Reported measurements

## Al (uncertainty 0.27 GPa)
Measured results
nanoindentation hardness: 0.66 GPa

## SiC (ceramic, commercial grade SA)
Measured results
nanoindentation hardness: 31 GPa

## W2C (hcp, carbide phase in plasma-clad high-entropy alloy coating)
Measured results
nanoindentation hardness: 30 GPa

## TiB2 (film, 300 nm pulsed-laser-deposited film on Si(100), substrate influence possible)
Measured results
nanoindentation hardness: 14 GPa

## Ni65.5Co19.5Cu15.1 (film, electrodeposited, nanocrystalline, grain size about 25 nm)
Measured results
nanoindentation hardness: 7.6 GPa

## Au (film, 2000 nm thick film on silicon, extrapolated to infinite depth)
Measured results
nanoindentation hardness: 1.1 GPa

## C (amorphous, film, diamond-like carbon, sputtered at room temperature, 200 W, on Al)
Measured results
nanoindentation hardness: 14 GPa

## Ta2O5 (amorphous, film, 70 nm film on Si, 40 nm depth)
Measured results
nanoindentation hardness: 9.7 GPa

## HfO2 (film, ALD film 60-100 nm thick on silicon)
Measured results
nanoindentation hardness: 9.5 GPa

## Yb0.35Co4Sb12 (Im-3, skutterudite, n-type)
Measured results
nanoindentation hardness: 5.8 GPa

## C (film, diamond, polycrystalline HFACVD film on Si, lower of two distinct values, few valid indents, indenter blunting)
Measured results
nanoindentation hardness: 52 GPa

## Cu2Sb (intermetallic grain in 70Bi-20Sb-10Cu solder)
Measured results
nanoindentation hardness: 2.9 GPa